Values from experiment

- GaAs (typical value, clean interface, zero field, with Ag, 300 K): Schottky barrier for electrons (experimental) 0.97 eV
- GaN (film, n-type, NH3-treated surface, annealed at 400 C, ideality 1.25, effective barrier lowered by interface defects, with Pt): Schottky barrier for electrons (experimental) 0.81 eV
- GaAs (annealed 500 C 30 min, degraded interface, ideality factor 1.21, with PtSi1.1): Schottky barrier for electrons (experimental) 0.69 eV
- GaAs ((100) face, n-type, air-exposed surface, interfacial reaction likely, with Ru): Schottky barrier for electrons (experimental) 0.98 eV
- MoS2 (effective barrier, n-type exfoliated flake, back-gated transistor contact, no interlayer, with Au): Schottky barrier for electrons (experimental) 0.12 eV
- Si ((111) face, 1x1 interface structure, after annealing, with Ag): Schottky barrier for electrons (experimental) 0.74 eV
- GaAs (n-type, with Sb, 300 K): Schottky barrier for electrons (experimental) 0.86 eV
- Si (with Au): Schottky barrier for electrons (experimental) 0.79 eV
- Ge (n-type Ge, no interlayer, with Fe): Schottky barrier for electrons (experimental) 0.61 eV
- GaAs ((110) face, n-type, atomically clean surface, with Sn, 300 K): Schottky barrier for electrons (experimental) 0.77 eV
- Si (n-type Si, contact is silicide formed by reaction of the metal, with Ho): Schottky barrier for electrons (experimental) 0.37 eV
- Si (thick diode, with Cr): Schottky barrier for electrons (experimental) 0.61 eV
- Si (n-type, amorphous alloy contact, as-sputtered, with Ni36W64): Schottky barrier for electrons (experimental) 0.65 eV
- CdS (vacuum cleaved, with Ag, 300 K): Schottky barrier for electrons (experimental) 0.56 eV
- GaN (film, (0001) face, Ni/Au contact, unintentionally doped, plasma-etched then TBCl-etched surface, ideality factor 1.18, with Ni, 298 K): Schottky barrier for electrons (experimental) 0.96 eV
- GaAs ((100) face, 1e+16 carriers per cm³, n-type, sputtered WNx contact of unstated x, annealed 850 C 15 min, ideality factor 1.30): Schottky barrier for electrons (experimental) 0.93 eV
- CdS (with Pt, 300 K): Schottky barrier for electrons (experimental) 1.1 eV
- Si (n-type, cleaved surface, with Al): Schottky barrier for electrons (experimental) 0.61 eV
- AlN (film, counter-electrode, with Mg): Schottky barrier for electrons (experimental) 1.64 eV
- Si (n-type, about 0.5 ohm cm, with Cu): Schottky barrier for electrons (experimental) 0.62 eV
- SiC (P63mc, 6H, n-type, oxide-like interface layer suspected, with Ni): Schottky barrier for electrons (experimental) 0.696 eV
- Si (n-type, highest reported value, with Cr, 300 K): Schottky barrier for electrons (experimental) 0.6 eV
- InP (n-type, approximate typical value, with Al): Schottky barrier for electrons (experimental) 0.3 eV
- Si (n-type, polycrystalline contact, with ZrSi2): Schottky barrier for electrons (experimental) 0.55 eV